Laboratory data

[experimental] NH4Cl (Pm-3m, CsCl type, 298 K): formation enthalpy = -314.6 kJ/mol
[experimental] Cu(NO3)2(H2O)6 (298 K): formation enthalpy = -2110 kJ/mol
[experimental] SrCl2: formation enthalpy = -826.8 kJ/mol
[experimental] Mg3N2 (298 K): formation enthalpy = -463.2 kJ/mol
[experimental] BeBr2 (298 K): formation enthalpy = -353.7 kJ/mol
[experimental] PuC2 (298 K): formation enthalpy = -35 kJ/mol
[experimental] SiC: formation enthalpy = -72 kJ/mol
[experimental] (NH4)10H2W12O42(H2O)10 (273.15 K): formation enthalpy = -15021 kJ/mol
[experimental] Al2O3: formation enthalpy = -1616.3 kJ/mol
[experimental] CaGeO3 (triclinic, 298 K): formation enthalpy = -1285.3 kJ/mol
[experimental] SiO2 (tridymite, 298 K): formation enthalpy = -907.1 kJ/mol
[experimental] AuCl3 (298 K): formation enthalpy = -118.4 kJ/mol
[experimental] CuS (covellite, 298 K): formation enthalpy = -52.3 kJ/mol
[experimental] B2(OH)4 (298.15 K): formation enthalpy = -1410 kJ/mol
[experimental] MgCd: formation enthalpy = -19 kJ/mol
[experimental] AlO(OH) (diaspore, 298 K): formation enthalpy = -1000.6 kJ/mol